Values from experiment

Experiment gives TaC0.89 a melting point of 4258 K. Experiments find that Na2CoP2O7 (P42/mnm, tetragonal, approximate) has a melting point of 900 K. Experiments find that ZrAl2 has a melting point of 1920 K. Experiment gives GaS (P63/mmc, hexagonal) a melting point of 1235 K. Experiments find that Si2Te3 has a melting point of 1165 K. Experiments find that FeTe0.9 has a melting point of 1200 K. Experiments find that KBF4 (II) has a melting point of 843 K. Experiments find that CdAgP3O9 (incongruent) has a melting point of 923 K. Experiments find that Li2CO3 has a melting point of 996.15 K. Experiment gives Ca a melting point of 1110 K. Experiment gives Cu(ClO3)2(H2O)6 a melting point of 338.15 K. Experiments find that HfC has a melting point of 4200 K. Experiments find that H2O (ice, oxygen-18 substituted) has a melting point of 273.46 K. Experiments find that KH2AsO4 has a melting point of 561.15 K. Experiment gives Y2O3 (β) a melting point of 2693 K. Experiment gives Zn (approximate) a melting point of 700 K. Experiments find that ZrO2 (midpoint of most reliable reported values) has a melting point of 3037 K. Experiments find that TiC has a melting point of 3466 K. Experiment gives TiAl (tetragonal, melting or decomposition, not distinguished) a melting point of 1733 K. Experiment gives MnSiO3 (rhodonite) a melting point of 1564 K. Experiment gives Al (approximate) a melting point of 933 K. Experiments find that LaBGeO5 has a melting point of 1473 K. Experiment gives Cu2ZnSiTe4 a melting point of 973 K. Experiment gives SeF4 a melting point of 264 K. Experiment gives GaSb (zincblende) a melting point of 983 K. Experiments find that InP (β) has a melting point of 1328 K. Experiment gives NO (solid) a melting point of 112.15 K. Experiment gives AgGaTe2 a melting point of 950 K. Experiments find that Gd2O3 (approximate) has a melting point of 2622 K. Experiment gives Dy2O3 a melting point of 2664 K. Experiments find that P (white) has a melting point of 318 K. Experiment gives AlPO4 a melting point of 2273 K.